Experimental results

As measured, CaF2 (F 1s, for F) is found to have a core-level binding energy of 685.1 eV.
As measured, Co(OH)2 (O 1s, average of database entries, for O) is found to have a core-level binding energy of 531.3 eV.
As measured, Pd (4p, weak peak, relative to Fermi level, for Pd) is found to have a core-level binding energy of 54 eV.
Zn0.9Fe0.1O (P63mc, film, wurtzite, 2p1/2, for Fe) was studied experimentally, and its core-level binding energy equals 723.9 eV.
TiO2 (P42/mnm, rutile, 2p3/2, for Ti) was studied experimentally, and its core-level binding energy equals 458.8 eV.
As measured, Na (2p3/2, relative to Fermi level, for Na) is found to have a core-level binding energy of 30.5 eV.
RbI (3d3/2, for I) was studied experimentally, and its core-level binding energy equals 630.1 eV.
As measured, W (4p3/2, for W) is found to have a core-level binding energy of 423.7 eV.
Cu (L1 (2s), for Cu) was studied experimentally, and its core-level binding energy equals 1096 eV.
Ho (5p1/2, for Ho) was studied experimentally, and its core-level binding energy equals 30.8 eV.
RbI (4d3/2, for I) was studied experimentally, and its core-level binding energy equals 50.6 eV.
As measured, CuCl2 (2p1/2 main line, referenced to C 1s at 285.6 eV, for Cu) is found to have a core-level binding energy of 955.7 eV.
BaHf0.5Ti0.5O3 (Pm-3m, film, cubic perovskite, O 1s, for O) was studied experimentally, and its core-level binding energy equals 530.5 eV.
Ba0.9Ce0.1Mn0.7Cu0.3O3 (Cu 2p3/2, deconvoluted Cu(II) strong-interaction component, nominal composition, for Cu) was studied experimentally, and its core-level binding energy equals 933.1 eV.
As measured, FeOOH (goethite, Fe 2p3/2, for Fe) is found to have a core-level binding energy of 711.25 eV.
Bi (4d3/2, for Bi) was studied experimentally, and its core-level binding energy equals 464 eV.